By experiment, one obtains for NaBr (Fm-3m, NaCl type) a Vickers hardness of 13 kgf/mm².

By experiment, one obtains for Cu0.946Ni0.054 (polycrystal, annealed, typical value) a Vickers hardness of 65 kgf/mm².

Measurements on Pt0.872Ga0.128 (5 wt% Ga, solution-treated) yield a Vickers hardness of 175 kgf/mm².

Measurements on AgTe (empressite, 25 g load) yield a Vickers hardness of 139 kgf/mm².

Measurements on MnTe ((0001) face) yield a Vickers hardness of 107 kgf/mm².

By experiment, one obtains for Fe80P20 (amorphous, 298 K) a Vickers hardness of 700 kgf/mm².

By experiment, one obtains for Pt0.9644Ag0.0356 (polycrystal, solution treated and water quenched) a Vickers hardness of 97 kgf/mm².

By experiment, one obtains for CrB2 a Vickers hardness of 2100 kgf/mm².

By experiment, one obtains for B4C (HV 1 (1 kgf load)) a Vickers hardness of 3500 kgf/mm².

Measurements on Ag (Fm-3m, fcc, annealed) yield a Vickers hardness of 26 kgf/mm².

By experiment, one obtains for NbC (298 K) a Vickers hardness of 2400 kgf/mm².

By experiment, one obtains for CaF2 (fluorite) a Vickers hardness of 189 kgf/mm².

Measurements on Pt0.831Pd0.169 (annealed) yield a Vickers hardness of 90 kgf/mm².

By experiment, one obtains for NbC (50 kgf load) a Vickers hardness of 2000 kgf/mm².

Measurements on Ba8Al6.7Ni1Si38.3 (Pm-3n, clathrate-I) yield a Vickers hardness of 750 kgf/mm².

Measurements on MnS (Fm-3m, NaCl type, approximate value, 203 K) yield a Vickers hardness of 185 kgf/mm².

Measurements on WC (film, ion-plated hard coating) yield a Vickers hardness of 2300 kgf/mm².

By experiment, one obtains for Nb0.9Zr0.1 (polycrystal, arc-melted, as cast, 4.2 K) a Vickers hardness of 280 kgf/mm².

By experiment, one obtains for ZrO2 (ceramic) a Vickers hardness of 1300 kgf/mm².

Measurements on BP yield a Vickers hardness of 3500 kgf/mm².

Measurements on Nb54V10Ti21Mo9Re6 (bcc) yield a Vickers hardness of 382 kgf/mm².

By experiment, one obtains for ZrC a Vickers hardness of 2200 kgf/mm².

By experiment, one obtains for Ni (polycrystal, fully annealed, high purity) a Vickers hardness of 64 kgf/mm².

By experiment, one obtains for Cu0.54Ni0.46 (annealed) a Vickers hardness of 95 kgf/mm².

Measurements on ZnCr2S4 (Fd-3m, kalininite, spinel, 50 g load; natural mineral with minor Cu, V and Sb) yield a Vickers hardness of 468 kgf/mm².

Measurements on C (graphite, natural mineral, 100 g load) yield a Vickers hardness of 12 kgf/mm².

Measurements on Rh (fcc, electrodeposited) yield a Vickers hardness of 800 kgf/mm².

By experiment, one obtains for Fe a Vickers hardness of 66 kgf/mm².

By experiment, one obtains for ZrB2 a Vickers hardness of 2250 kgf/mm².

Measurements on Rh (fcc, annealed) yield a Vickers hardness of 100 kgf/mm².

By experiment, one obtains for Ru (P63/mmc, hcp, annealed) a Vickers hardness of 240 kgf/mm².

By experiment, one obtains for SiC a Vickers hardness of 2548 kgf/mm².